Measured properties

[measured] Fe (amorphous, film): magnetic order = ferromagnetic
[measured] FeBr2 (at low magnetic field): magnetic order = antiferromagnetic
[measured] MnZn3 (α): magnetic order = antiferromagnetic
[measured] MnCr2S4 (Fd-3m, spinel, canted Yafet-Kittel below 5.5 K): magnetic order = ferrimagnetic
[measured] LuTiO3 (perovskite): magnetic order = ferromagnetic
[measured] Cu2MnAl (Heusler, ordered form): magnetic order = ferromagnetic
[measured] Pb2FeMoO6 (Fm-3m): magnetic order = ferrimagnetic
[measured] LiFeO2 (cubic, NaCl related): magnetic order = antiferromagnetic
[measured] (Cr0.8Mn0.2)2GeC (weak itinerant ferromagnet): magnetic order = ferromagnetic
[measured] La2CoMnO6 (B-site ordered double perovskite): magnetic order = ferromagnetic
[measured] Fe1.67Ge (P63/mmc, B8_2 (Ni2In type), β, canted): magnetic order = ferrimagnetic
[measured] Eu6Cd5: magnetic order = antiferromagnetic
[measured] Gd (at low temperature): magnetic order = ferromagnetic
[measured] PbCuSO4(OH)2 (P21/m, linarite): magnetic order = antiferromagnetic
[measured] MnF2 (bc tetragonal): magnetic order = antiferromagnetic
[measured] PrPt2 (Fd-3m, powder, MgCu2 type): magnetic order = ferromagnetic